Measured properties

[measured] Tb0.65Zr0.35Al3 (R-3m, HoAl3 type): unit cell = a = 6.039 Å
[measured] SrFeF5 (SrFeF5 type): unit cell = a = 7.062 Å, b = 7.289 Å, c = 14.704 Å
[measured] YbNiSi2 (CeNiSi2 type): unit cell = a = 3.862 Å, b = 16.07 Å, c = 3.808 Å
[measured] Hg2(OHg)2(NO3)2 (P21/c setting): unit cell = a = 5.532 Å, b = 6.659 Å, c = 11.578 Å
[measured] Al18Cr2Mg3 (Fd-3m, E phase, cubic): unit cell = a = 14.55 Å
[measured] CuGaS2 (I-42d, film, chalcopyrite): unit cell = c = 10.48 Å
[measured] EuNb4O11 (tetragonal): unit cell = a = 52.53 Å, c = 7.65 Å
[measured] LaTiO3 (powder, GdFeO3 type): unit cell = a = 5.629 Å, b = 5.612 Å, c = 7.914 Å